Experimental results

Q: What transverse speed of sound has been measured for MgO (Fm-3m, rock salt, Hill average of single-crystal constants, 300 K)?
A: 6 km/s.

Task: give the experimental result for MnP (polarised along c, along a, 296 K).
Answer: transverse speed of sound 4.3 km/s

Task: give the experimental result for MgAl2O4 (isotropic average from single-crystal moduli, 300 K).
Answer: transverse speed of sound 5.5 km/s

Task: give the experimental result for U.
Answer: transverse speed of sound 2.1 km/s

Q: What transverse speed of sound has been measured for Y3Fe5O12 (Ia-3d, garnet)?
A: 3.9 km/s.

Q: What transverse speed of sound has been measured for TeO2 (slow shear mode, along [110])?
A: 0.62 km/s.

Q: What transverse speed of sound has been measured for InP (F-43m, zincblende, derived from measured stiffnesses and density, along [100], 300 K)?
A: 3 km/s.

Task: give the experimental result for Cr (polycrystal, 293 K).
Answer: transverse speed of sound 4 km/s

Task: give the experimental result for ZnO (hexagonal, piezoelectrically stiffened (constant D), along a).
Answer: transverse speed of sound 2.7 km/s

Task: give the experimental result for FeCO3 (siderite, isotropic polycrystalline average).
Answer: transverse speed of sound 3.6 km/s

Task: give the experimental result for LiF (polarised along [1-10], along [110], 298 K).
Answer: transverse speed of sound 3.5 km/s

Task: give the experimental result for Er0.8Pr0.2Ba2Cu3O6.9 (ceramic, 123, corrected for porosity, at 10 MHz, 80 K).
Answer: transverse speed of sound 3.1 km/s